Experimental results

Task: give the experimental result for Co1.1Fe1.9O4 (K1, 293 K).
Answer: magnetic anisotropy constant 0.18 MJ/m³

Q: What magnetic anisotropy constant has been measured for Fe (K1, 195 K)?
A: 0.0505 MJ/m³.

Task: give the experimental result for Co (P63/mmc, hcp, K1 (Ku1), minor fcc phase present).
Answer: magnetic anisotropy constant 0.41 MJ/m³

Task: give the experimental result for Mn1.95Cr0.05Sb (tetragonal, K1, 200 K).
Answer: magnetic anisotropy constant 0 MJ/m³

Task: give the experimental result for Mn2Sb (tetragonal, K1, 200 K).
Answer: magnetic anisotropy constant -0.05 MJ/m³

Q: What magnetic anisotropy constant has been measured for Co0.7Fe0.3 (nominal composition, 298 K)?
A: -0.043 MJ/m³.

Q: What magnetic anisotropy constant has been measured for Fe (cubic)?
A: 0.06 MJ/m³.

Q: What magnetic anisotropy constant has been measured for Fe (cubic, K1, 298 K)?
A: 0.0472 MJ/m³.

Task: give the experimental result for Fe0.35Ni0.65 (K1; composition in %, 473 K).
Answer: magnetic anisotropy constant 0.0012 MJ/m³

Q: What magnetic anisotropy constant has been measured for Co (P63/mmc, hcp, magnetocrystalline, bulk)?
A: 0.45 MJ/m³.

Task: give the experimental result for Ni (powder).
Answer: magnetic anisotropy constant -0.0049 MJ/m³

Task: give the experimental result for BaGa0.4Fe11.6O19 (P63/mmc, M structure (magnetoplumbite), K1, 298 K).
Answer: magnetic anisotropy constant 0.35 MJ/m³

Q: What magnetic anisotropy constant has been measured for Co0.8Fe2.2O4?
A: 0.39 MJ/m³.

Q: What magnetic anisotropy constant has been measured for Gd17.5Tb6.5Fe76 (amorphous, film, uniaxial Ku, as deposited, 292 nm thick, Al coated)?
A: 0.051 MJ/m³.

Task: give the experimental result for Co (K1, uniaxial, hexagonal c easy axis, 298 K).
Answer: magnetic anisotropy constant 0.41 MJ/m³

Q: What magnetic anisotropy constant has been measured for CoPt (tetragonal, 298 K)?
A: 4.9 MJ/m³.